Task: give the experimental result for Sb (as-cast, 273 to 373 K).
Answer: linear thermal expansion coefficient 9.9 10⁻⁶/K

Task: give the experimental result for Pu (α, monoclinic, 294 to 377 K).
Answer: linear thermal expansion coefficient 56 10⁻⁶/K

Task: give the experimental result for C (diamond).
Answer: linear thermal expansion coefficient 1.3 10⁻⁶/K

Task: give the experimental result for Al2O3 (ceramic, 99.9% pure, translucent, 298 to 773 K).
Answer: linear thermal expansion coefficient 7.4 10⁻⁶/K

Q: What linear thermal expansion coefficient has been measured for Au (cubic, 298 K)?
A: 15 10⁻⁶/K.

Q: What linear thermal expansion coefficient has been measured for KI (4 K)?
A: 0.018 10⁻⁶/K.

Q: What linear thermal expansion coefficient has been measured for Dy2Zr2O7 (1473 K)?
A: 11.1 10⁻⁶/K.

Q: What linear thermal expansion coefficient has been measured for LaNbO4 (I41/a, scheelite, undoped, from unit cell expansion, 773 to 1273 K)?
A: 7.1 10⁻⁶/K.

Task: give the experimental result for VC (293 to 2073 K).
Answer: linear thermal expansion coefficient 8.1 10⁻⁶/K

Q: What linear thermal expansion coefficient has been measured for Ca(OH)2 (along a)?
A: 10 10⁻⁶/K.

Q: What linear thermal expansion coefficient has been measured for Ge (recommended values, 100 K)?
A: 2.4 10⁻⁶/K.

Task: give the experimental result for Al2O3 (ceramic, 293 to 1273 K).
Answer: linear thermal expansion coefficient 8.3 10⁻⁶/K

Task: give the experimental result for Os (along c, 523 K).
Answer: linear thermal expansion coefficient 6.6 10⁻⁶/K

Task: give the experimental result for Al2O3 (α (sapphire), along c).
Answer: linear thermal expansion coefficient 8.5 10⁻⁶/K

Task: give the experimental result for Be2C (300 to 673 K).
Answer: linear thermal expansion coefficient 9.5 10⁻⁶/K

Q: What linear thermal expansion coefficient has been measured for HfW1.75V0.25O7.875 (cubic, 380 to 573 K)?
A: -3.7 10⁻⁶/K.

Task: give the experimental result for BaNdCo1.2Fe0.8O6 (double perovskite, oxygen-deficient (O6-delta), high-temperature range, may include chemical expansion, 623 to 1273 K).
Answer: linear thermal expansion coefficient 21.9 10⁻⁶/K

Q: What linear thermal expansion coefficient has been measured for TiO2 (P42/mnm, rutile, mean linear, averaged over directions, 313 K)?
A: 8 10⁻⁶/K.

Task: give the experimental result for Gd2(MoO4)3 (along c, 313 K).
Answer: linear thermal expansion coefficient -4.7 10⁻⁶/K

Task: give the experimental result for Cr4Fe2O9 (373 to 473 K).
Answer: linear thermal expansion coefficient 6.83 10⁻⁶/K

Q: What linear thermal expansion coefficient has been measured for CdO (305 to 1005 K)?
A: 14.33 10⁻⁶/K.

Q: What linear thermal expansion coefficient has been measured for Ni (fcc, 273 to 373 K)?
A: 13.3 10⁻⁶/K.

Task: give the experimental result for Tl (α, 373 K).
Answer: linear thermal expansion coefficient 29.9 10⁻⁶/K

Task: give the experimental result for Tm (P63/mmc, hcp, along c, 297 K).
Answer: linear thermal expansion coefficient 22.2 10⁻⁶/K

Task: give the experimental result for CaO (293 to 1473 K).
Answer: linear thermal expansion coefficient 13.6 10⁻⁶/K

Q: What linear thermal expansion coefficient has been measured for CaCO3 (R-3c, calcite, approximate value, along c)?
A: 32 10⁻⁶/K.

Q: What linear thermal expansion coefficient has been measured for Ca0.025Mg2Al4.05Si4.95O18 (hexagonal cordierite (indialite structure), along a, 298 to 1083 K)?
A: 2.63 10⁻⁶/K.

Q: What linear thermal expansion coefficient has been measured for Sb (R-3m, A7, along c, 293 to 373 K)?
A: 17.17 10⁻⁶/K.

Q: What linear thermal expansion coefficient has been measured for Ti2AlN (along c)?
A: 9.75 10⁻⁶/K.

Task: give the experimental result for ZrC (298 K).
Answer: linear thermal expansion coefficient 6.5 10⁻⁶/K

Q: What linear thermal expansion coefficient has been measured for Ti (20 K)?
A: 0.098 10⁻⁶/K.

Task: give the experimental result for Al2O3 (sapphire).
Answer: linear thermal expansion coefficient 7.5 10⁻⁶/K